When Nd is measured, the Poisson's ratio is 0.306.
When Cu (polycrystal, electrolytic tough pitch copper, 298 K) is measured, the Poisson's ratio is 0.33.
When W ((111) face, in-plane ratio of (111) plane, from elastic compliances) is measured, the Poisson's ratio is 0.287.
When InP is measured, the Poisson's ratio is 0.3.
When SiC (ceramic) is measured, the Poisson's ratio is 0.16.
Researchers measured Ni (unmagnetised, soft, approximate value, 293 K) and found that its Poisson's ratio is 0.312.
When W (treated as isotropic solid) is measured, the Poisson's ratio is 0.278.
When Ge is measured, the Poisson's ratio is 0.2.
Researchers measured Y and found that its Poisson's ratio is 0.27.
Researchers measured MgO (Fm-3m, rock salt, Hill average of single-crystal elastic constants, 300 K) and found that its Poisson's ratio is 0.183.
When W is measured, the Poisson's ratio is 0.284.
When Ce (Fm-3m, γ, fcc) is measured, the Poisson's ratio is 0.24.
Researchers measured TiO2 (P42/mnm, rutile) and found that its Poisson's ratio is 0.27.
Researchers measured (HfO2)0.9(Y2O3)0.1 (Fm-3m, fluorite, Hill average from single-crystal constants, 298 K) and found that its Poisson's ratio is 0.315.
When Pb (approximate typical value) is measured, the Poisson's ratio is 0.43.
When Mg1.8Fe0.2SiO4 (olivine, isotropic, derived from measured elastic moduli, 1400 K) is measured, the Poisson's ratio is 0.259.
Researchers measured W (package metallization) and found that its Poisson's ratio is 0.28.
When TiC (298 K) is measured, the Poisson's ratio is 0.188.
Researchers measured CdSe (P63mc) and found that its Poisson's ratio is 0.37.
Researchers measured Pu (polycrystal, α, cast metal, 298 K) and found that its Poisson's ratio is 0.13.
Researchers measured Li (Im-3m, bcc) and found that its Poisson's ratio is 0.362.
Researchers measured Si3N4 (ceramic, sintered, 298 K) and found that its Poisson's ratio is 0.28.
Researchers measured Y3Al5O12 (Ia-3d, ceramic, garnet, Nd-doped laser ceramic) and found that its Poisson's ratio is 0.226.
Researchers measured BeO (ceramic, rough typical value) and found that its Poisson's ratio is 0.25.
When C (Fd-3m, film, diamond, CVD film, 60-170 um thick, 296 K) is measured, the Poisson's ratio is 0.07.
When Sn (β) is measured, the Poisson's ratio is 0.33.
Researchers measured PbF2 (Fm-3m, fluorite, from stiffness constants, along [100]) and found that its Poisson's ratio is 0.35.
Researchers measured SiO2 (P3221, α-quartz, isotropic average) and found that its Poisson's ratio is 0.08.
Researchers measured Ba6Gd2Al4O15 (ceramic, about 95% dense ceramic, 298 K) and found that its Poisson's ratio is 0.226.
When ZrB2 (P6/mmm, AlB2 type) is measured, the Poisson's ratio is 0.15.
Researchers measured KCl0.402Br0.598 (Fm-3m, rock salt, Hill average from single-crystal constants, 298 K) and found that its Poisson's ratio is 0.281.
Researchers measured I8Sn19.3Cu4.7P22 (298 K) and found that its Poisson's ratio is 0.27.